Laboratory data

formula, source, Young's modulus [GPa]
"SiC (ceramic, hot pressed with 2% alumina, about 1% porosity, 298 K)", measured, 445
"Ag (polycrystal, 99.99% pure plate, 293 K)", measured, 64.5
Fe (whisker), measured, 199.9
"Ni (fcc, commercial purity)", measured, 205